- MgMn4(AsO5)2(H2O)6 (acrochordite): density (measured) 3.194 g/cm³
- Ba(La0.5Pa0.5)O3 (perovskite-type): density (measured) 7.011 g/cm³
- Al2O3 (ceramic, true density, 98.8% purity): density (measured) 3.97 g/cm³
- Sn8.65Pb0.35Bi4Se15 (monoclinic, calculated from X-ray cell): density (measured) 6.7 g/cm³
- SiO2 (thermal oxide on Si): density (measured) 2.2 g/cm³
- Al2SiO5 (Pnnm, andalusite, from X-ray cell): density (measured) 3.1426 g/cm³
- K: density (measured) 0.91 g/cm³
- Hg(ClO3)2: density (measured) 4.998 g/cm³
- Cd2P2O7: density (measured) 4.9 g/cm³
- KPt4Si4 (I4/mcm, tetragonal, directly measured, not X-ray density): density (measured) 9.34 g/cm³
- H2 (hexagonal): density (measured) 0.089 g/cm³
- Ca4Al2O7(H2O)13: density (measured) 2.02 g/cm³
- CdO (crystalline, 293 K): density (measured) 8.15 g/cm³
- Cd3N2 (anti-Tl2O3 type): density (measured) 7.67 g/cm³
- K2Mo3O10(H2O)3 (orthorhombic, directly measured density): density (measured) 3.06 g/cm³
- AlN (P63mc, wurtzite, 300 K): density (measured) 3.25 g/cm³
- Fe2Si2O6 (ferrosilite): density (measured) 3.99 g/cm³
- (NH4)3ZrF7 (Fm-3m): density (measured) 2.21 g/cm³
- MnSO3 (298 K): density (measured) 4 g/cm³
- CaGe4O9 (hexagonal): density (measured) 4.61 g/cm³
- Pt5Al3: density (measured) 15.342 g/cm³
- Na3.18Sr2.82AlSb4 (hexagonal, calculated from X-ray cell, 200 K): density (measured) 3.9 g/cm³
- K22.9Al33.1Si26.3P12.6O144(H2O)42 (zeolite P-L (type L), 298 K): density (measured) 2.21 g/cm³
- Ga3Cl7 (Pna21): density (measured) 2.74 g/cm³